{"formula": "Fe (isothermal)", "source": "measured", "bulk modulus [GPa]": 168}
{"formula": "LiCl (adiabatic, 298 K)", "source": "measured", "bulk modulus [GPa]": 32}
{"formula": "Si (Ia-3, Si-III (bc8), pressure derivative fixed at 5)", "source": "measured", "bulk modulus [GPa]": 117}
{"formula": "Mg1.8Fe0.2SiO4 (Pnma, olivine, isothermal, 1000 K)", "source": "measured", "bulk modulus [GPa]": 112}
{"formula": "Fe (polycrystal, annealed, commercial purity)", "source": "measured", "bulk modulus [GPa]": 170}
{"formula": "NiO (Fm-3m, bunsenite, isothermal, 298 K)", "source": "measured", "bulk modulus [GPa]": 199}
{"formula": "Pt (low-temperature limit)", "source": "measured", "bulk modulus [GPa]": 288}
{"formula": "Sn (6-coordinate)", "source": "measured", "bulk modulus [GPa]": 50}
{"formula": "VN (Fm-3m, film, B1, film on MgO substrate)", "source": "measured", "bulk modulus [GPa]": 268}
{"formula": "CaMg(CO3)2 (R-3, dolomite)", "source": "measured", "bulk modulus [GPa]": 95}
{"formula": "Al2O3 (adiabatic, 300 K)", "source": "measured", "bulk modulus [GPa]": 254}
{"formula": "Fe0.866Si0.134 (α (bcc))", "source": "measured", "bulk modulus [GPa]": 175}
{"formula": "MnO (Fm-3m, halite)", "source": "measured", "bulk modulus [GPa]": 148}
{"formula": "Ge2Sb2Te5 (trigonal)", "source": "measured", "bulk modulus [GPa]": 44}
{"formula": "Pb (cast)", "source": "measured", "bulk modulus [GPa]": 46}
{"formula": "Ba (Im-3m, bcc)", "source": "measured", "bulk modulus [GPa]": 10}